- NaHSO4 (at 589 nm, triclinic, single value): refractive index (experimental) 1.5
- Co(NH4)2(SO4)2(H2O)6 (at 589 nm, monoclinic, least principal value): refractive index (experimental) 1.5
- TiO2 (I41/amd, at 436 nm, anatase, along c, 298 K): refractive index (experimental) 2.7
- Na2Cr2O7(H2O)2 (P21/m, at 589 nm, monoclinic, middle principal value): refractive index (experimental) 1.7
- GaP (polycrystal, at 620 nm, Se- or Te-doped, n~1e18 cm-3, 300 K): refractive index (experimental) 3.3
- Ca2Mg5Si8O22(OH)2 (at 589 nm, tremolite, single listed index): refractive index (experimental) 1.6
- LiNbO3 (n_infinity, electronic long-wavelength limit, along c): refractive index (experimental) 2.1
- Ca2SiO3(OH)2 (at 589 nm, hillebrandite, greatest principal value): refractive index (experimental) 1.6